Measured properties

In the laboratory, VSi2 (P6222, CrSi2 type) shows a density of 4.71 g/cm³.
In the laboratory, TaAl3 (298 K) shows a density of 7.02 g/cm³.
According to lab measurements, Cr3B4 (orthorhombic) has a density of 5.76 g/cm³.
According to lab measurements, Se (selenium (mineral)) has a density of 4.8088 g/cm³.
According to lab measurements, MgCO3(H2O)5 (lansfordite, printed as specific gravity) has a density of 1.7 g/cm³.
According to lab measurements, FeI2 (P-3m1, C6) has a density of 5.39 g/cm³.
According to lab measurements, Co2S3 has a density of 4.8 g/cm³.
In the laboratory, ZrSi (Pnma, FeB type) shows a density of 5.66 g/cm³.
In the laboratory, NaBeSi3O7(OH) (Pnma, epididymite) shows a density of 2.55 g/cm³.
According to lab measurements, MgSiO3 (tetragonal garnet) has a density of 3.52 g/cm³.
According to lab measurements, Cs (Im-3m, bcc, 293 K) has a density of 1.873 g/cm³.
In the laboratory, LiCoO2 shows a density of 5.05 g/cm³.
In the laboratory, MnFe2O4 (Fd-3m, jacobsite) shows a density of 4.7 g/cm³.
In the laboratory, Mn3Al2Si3O12 (spessartite garnet) shows a density of 4.2 g/cm³.
According to lab measurements, Mn7(AsO4)2(OH)8 (P21/c, allactite, calculated from X-ray cell) has a density of 3.94 g/cm³.
In the laboratory, ThO2 (CaF2 type) shows a density of 10 g/cm³.